Measurements on SiC (mixed 6H and 15R, p-type, heavily doped, impurity 4e19 per cm3, in the basal plane, 195 K) yield a thermal conductivity of 1.35 W/(cm K). By experiment, one obtains for Zr (973 K) a thermal conductivity of 0.24 W/(cm K). Measurements on CdS (300 K) yield a thermal conductivity of 0.2 W/(cm K). By experiment, one obtains for Au (99.999+% pure, recommended value, 70 K) a thermal conductivity of 3.58 W/(cm K). Measurements on Mg2Sn (lattice part, 300 K) yield a thermal conductivity of 0.1 W/(cm K). Measurements on Na (371 K) yield a thermal conductivity of 1.32 W/(cm K). By experiment, one obtains for Mo (bcc, 293 K) a thermal conductivity of 1.54 W/(cm K). By experiment, one obtains for La2O2S (P-3m1, hexagonal) a thermal conductivity of 0.05 W/(cm K).